| compound | refractive index, measured |
|---|---|
| Mg3Si2O5(OH)4 (at 589 nm, antigorite, mean refractive index) | 1.57 |
| H2(UO2)2(PO4)2(H2O)8 (at 589 nm, hydrogen-autunite, along c) | 1.568 |
| FeSO4(H2O)7 (at 671 nm, middle principal value) | 1.4748 |
| TiO2 (n_infinity, electronic long-wavelength limit, in the basal plane) | 2.432 |
| SiO2 (at 200.06 nm, quartz, along c, 291 K) | 1.6623 |
| TiO2 (I41/amd, anatase, average) | 2.55 |
| SrCl2(H2O)6 (P-3, in the basal plane) | 1.536 |
| NH4H2PO4 (at 579.065 nm, relative to air, in the basal plane, 298 K) | 1.5247 |
| MgF2 (film, optical coating material) | 1.38 |
| PbF2 (film, infrared) | 1.64 |
| BaCl2 (at 589 nm, middle principal value) | 1.736 |
| Rb2Cu(SO4)2(H2O)6 (at 434 nm, greatest principal value) | 1.5148 |